Values from experiment

By experiment, one obtains for KCl (220 K) a density of 2.0026 g/cm³.
By experiment, one obtains for Na2B4O7 (amorphous, described as glassy solid) a density of 2.4 g/cm³.
By experiment, one obtains for Tb (P63/mmc, hcp, 293 K) a density of 8.25 g/cm³.
Measurements on FeTa2O6 (tantalite) yield a density of 8.2 g/cm³.
Measurements on Eu2SiS4 (monoclinic, calculated from X-ray cell, 100 K) yield a density of 4.563 g/cm³.
By experiment, one obtains for Pu (α, 294 K) a density of 19.814 g/cm³.
Measurements on KMgCl3(H2O)6 (carnallite) yield a density of 1.604 g/cm³.
By experiment, one obtains for SiO2 (amorphous, stabilized glass, 298 K) a density of 2.1977 g/cm³.
Measurements on Cu26Ta2Sn6S32 (cubic, calculated from X-ray lattice parameter) yield a density of 4.83 g/cm³.
By experiment, one obtains for CaS (Fm-3m, B1) a density of 2.58 g/cm³.
Measurements on Al (Fm-3m, cubic) yield a density of 2.697 g/cm³.
By experiment, one obtains for Na2Cu(CO3)2(H2O)3 (P21/c, chalconatronite, calculated from unit cell, synthetic) a density of 2.305 g/cm³.